Reported measurements

## BaRuO4(H2O) (for Ru)
Lab-measured results
quadrupole splitting: 0.44 mm/s

## FeTe2 (precipitate phase in Fe,Te-doped Ge, for Fe, 298 K)
Lab-measured results
quadrupole splitting: 0.51 mm/s

## Zr2Ni (dilute 57Fe probe, uncharged with hydrogen, approximate, for Fe)
Lab-measured results
quadrupole splitting: 0.52 mm/s

## FeGa2O4 (Fd-3m, partly inverse spinel, Fe2+ on B sites, for Fe)
Lab-measured results
quadrupole splitting: 2.9 mm/s

## Au76Fe1Ge13Si10 (amorphous, for Fe)
Lab-measured results
quadrupole splitting: 0.4 mm/s

## ZnS (F-43m, sphalerite, Fe2+ impurity in ZnS, for Fe, 80 K)
Lab-measured results
quadrupole splitting: 2.04 mm/s

## KSnCl3(H2O) (for Sn, 80 K)
Lab-measured results
quadrupole splitting: 0.91 mm/s

## ZnFe2O4 (spinel, octahedral Fe3+, for Fe, 298 K)
Lab-measured results
quadrupole splitting: 0.41 mm/s

## Dy2FeSbO7 (Fd-3m, powder, pyrochlore, for Fe, 298 K)
Lab-measured results
quadrupole splitting: 0.93 mm/s

## TeI4 (for Te)
Lab-measured results
quadrupole splitting: 3.5 mm/s

## AuCl (for Au, 4.2 K)
Lab-measured results
quadrupole splitting: 4.65 mm/s

## FeOOH (γ (lepidochrocite), octahedral Fe3+, for Fe, 298 K)
Lab-measured results
quadrupole splitting: 0.55 mm/s

## FePO4 (P3121, α, trigonal, for Fe)
Lab-measured results
quadrupole splitting: 0.6 mm/s

## FeSi (approximate, for Fe, 1000 K)
Lab-measured results
quadrupole splitting: 0.1 mm/s

## Li3.74Ti2.83Fe0.13O7 (Pnma, ramsdellite, octahedral Fe(II), 18% subspectrum; electrochemically lithiated, for Fe)
Lab-measured results
quadrupole splitting: 1.87 mm/s

## YBa2Cu2.95Fe0.05O7 (component D-1 (Cu1 site); slow-cooled in air from 1193 K, oxygen content 7-x, for Fe, 298 K)
Lab-measured results
quadrupole splitting: 1.97 mm/s

## Cu0.5Co0.5Fe1.95Gd0.05O4 (powder, spinel, A site, magnetic sextet, for Fe, 298 K)
Lab-measured results
quadrupole splitting: 0.018 mm/s

## FeSi2 (α, first of two fitted doublets, for Fe)
Lab-measured results
quadrupole splitting: 0.47 mm/s

## Fe0.918C0.082 (martensite, Fe nearest neighbour to octahedral C, for Fe, 80 K)
Lab-measured results
quadrupole splitting: 0.15 mm/s

## Fe2Si4O10(OH)2 (ferripyrophyllite, octahedral Fe3+, M2 site, for Fe, 298 K)
Lab-measured results
quadrupole splitting: 0.28 mm/s

## FeSb2O4 (Fe2+, synthetic, for Fe, 298 K)
Lab-measured results
quadrupole splitting: 2.11 mm/s

## CaTi0.50Fe0.50O2.75 (octahedral site, for Fe, 295 K)
Lab-measured results
quadrupole splitting: 0.66 mm/s

## Cu0.5Co0.5Fe1.99Gd0.01O4 (powder, spinel, B site, magnetic sextet, for Fe, 298 K)
Lab-measured results
quadrupole splitting: 0.0387 mm/s

## FeSO4(H2O)7 (melanterite, for Fe)
Lab-measured results
quadrupole splitting: 3.3 mm/s

## Na2Fe(CN)5(NH3)(H2O) (for Fe, 298 K)
Lab-measured results
quadrupole splitting: 1.78 mm/s

## Fe3Al2(SiO4)3 (almandine, Fe2+, dodecahedral site, for Fe, 77 K)
Lab-measured results
quadrupole splitting: 3.66 mm/s

## Bi0.8Nd0.2FeO3 (ceramic, monoclinic, single sextet, magnetically ordered, for Fe, 298 K)
Lab-measured results
quadrupole splitting: 0.0533 mm/s

## Gd3Fe62B14 (subspectrum Fe1, site not assigned, magnetically split, for Fe, 300 K)
Lab-measured results
quadrupole splitting: 0.02 mm/s

## TlAsSe2 (amorphous, Sn impurity probe, for Sn, 80 K)
Lab-measured results
quadrupole splitting: 0.4 mm/s

## Fe2O3 (α (haematite), sextet, printed negative, for Fe, 300 K)
Lab-measured results
quadrupole splitting: 0.15 mm/s

## FeO(OH) (goethite, magnetically ordered state, for Fe, 298 K)
Lab-measured results
quadrupole splitting: 0.26 mm/s

## MnTe2 (for Te, 90 K)
Lab-measured results
quadrupole splitting: 7.7 mm/s